Measured properties

compound	linear thermal expansion coefficient (measured) [10⁻⁶/K]
SrCl2 (approximate, from initial measurements)	29
ZrO2 (ceramic)	10.1
LiYF4 (along c, 300 K)	10
La0.9Sr0.1Ga0.8Mg0.2O3 (ceramic, low-temperature range, limits not stated; oxygen-deficient (O3-delta))	10
Mo (273 to 772 K)	5.76
Ga2O3 (β, below room temperature, relative to room temperature, along [100])	1.8
AlSb (F-43m, zincblende, 300 K)	3.7
Be (polycrystal, commercial grade I-70A)	11.4